Measured properties

According to lab measurements, Mo (polycrystal, zero coverage limit, for CO2, 298 K) has a heat of adsorption of 449 kJ/mol.
According to lab measurements, ZnO (desorption energy, coverage 0.0001, for Xe, 120 to 130 K) has a heat of adsorption of 24.1 kJ/mol.